Laboratory data

BaSb2Se4 (P2_1/n setting) by measurement -> monoclinic angle β 91.2 °
Li8Al2Sb2O12 (monoclinic) by measurement -> monoclinic angle β 109.31 °
Cd2V2O7 by measurement -> monoclinic angle β 103.2 °
LiOH(H2O) by measurement -> monoclinic angle β 110.18 °
Cu6Pb2AgBi11S22 (paderaite) by measurement -> monoclinic angle β 106.1 °
Mg2CO3(OH)2(H2O)3 (artinite) by measurement -> monoclinic angle β 99.15 °
Ca2.89SiMg0.11O5 (M3) by measurement -> monoclinic angle β 94.12 °
In4(P2S6)3 (monoclinic, low-temperature) by measurement -> monoclinic angle β 107.67 °
Pb3Mn(AsO3)2(AsO2OH) (trigonite) by measurement -> monoclinic angle β 94.45 °
I2Sb2F11 by measurement -> monoclinic angle β 103.75 °
Ca4MgB12As2O28(H2O)18 (teruggite) by measurement -> monoclinic angle β 100.1 °
S (β, monoclinic, 293 K) by measurement -> monoclinic angle β 95.8 °